Researchers measured NiAl2O4 (2p3/2, for Ni) and found that its core-level binding energy is 857 eV.
When Pb0.9Sn0.1Ti0.95Mn0.05O3 (ceramic, perovskite, 3d3/2, nominal composition, for Sn) is measured, the core-level binding energy is 494.7 eV.
Researchers measured Si (2p1/2, for Si) and found that its core-level binding energy is 99.82 eV.
Researchers measured Cs (4s1/2, for Cs) and found that its core-level binding energy is 231 eV.
When Tb (5s1/2, for Tb) is measured, the core-level binding energy is 42 eV.
Researchers measured Ba3Pt4Al4 (4f7/2, for Pt) and found that its core-level binding energy is 70.9 eV.
Researchers measured C (film, diamond, C 1s, sp3 C-C component, nitrogen-doped nanocrystalline film, for C) and found that its core-level binding energy is 285.6 eV.
When TiO2 (film, 2p, raw data, oxide on Ti-Al-N film after short oxidation, for Ti) is measured, the core-level binding energy is 458.6 eV.